composition	defect level below the conduction band (measured) [meV]
Ga2O3 (film, β, donor, thermal activation of carrier density, homoepitaxial film on (001), for Si)	20.3
SiC (F-43m, 3C, donor, for N)	54.5
SiC (F-43m, 3C, donor, C site, for N)	54.2
GaSb (donor, below the zone-centre conduction edge; state associated with X minima, for S)	75
C (Fd-3m, diamond, donor ionisation energy, for P)	604
Si (donor, ionization energy, dilute limit, for P)	44
Si (donor, 1s(T2) excited state, for P)	33.9
Ga2O3 (C2/m, β, shallow donor, for Ge)	30
Si (double donor, singly ionised state D+ (+/++), substitutional, for Te)	411
Ge (donor, substitutional, for P)	12
Ge (donor, 1S ground state, lowest valley-orbit level, for Sb)	10.32
CuInTe2 (donor, n-type sample annealed in In, for In on Cu site)	58
Si (double donor, singly ionised centre (+/2+), isolated, ground state 1s(A1), for Se)	593.3
ZnO (shallow donor, from muonium analogue, for H)	60
SiC (P63mc, 6H, donor, hexagonal Si site, for P)	80
Ge (donor, ground state 1s(A1), for As)	14.04
ZnSe (donor, Zn site, for Al)	25.7
ZnSe (shallow donor, for Al)	26.3
Si (double donor, neutral isolated substitutional (B-center), 0/+, for S)	318.3
Si (neutral donor, ionization energy, for Bi)	70.47
GaAs (shallow donor, Ga site, 1s ground state, for Si)	5.84
SiC (P63mc, 6H, donor, second of three sites, for N)	137.6
Si (double donor, shallow level, formed by 40 h at 600 C, for oxygen-related donor)	18
GaAs (donor, As site, for S)	5.854